Laboratory data

When CrI3 (P3121, 298.15 K) is measured, the formation enthalpy is -205 kJ/mol.
Researchers measured Bi2(SO4)3 (298 K) and found that its formation enthalpy is -2544.3 kJ/mol.
When Fe2Si2O6 (Pbca, ferrosilite, 298 K) is measured, the formation enthalpy is -2390.4 kJ/mol.
Researchers measured NH4Cl (solid, 298 K) and found that its formation enthalpy is -315.3 kJ/mol.
Researchers measured La(NO3)3 (298 K) and found that its formation enthalpy is -1254.4 kJ/mol.
When ZnSO4(H2O)6 (298 K) is measured, the formation enthalpy is -2777.5 kJ/mol.
When Cr4C (298 K) is measured, the formation enthalpy is -68.62 kJ/mol.
Researchers measured Fe2SiO4 (γ, 298 K) and found that its formation enthalpy is -1471 kJ/mol.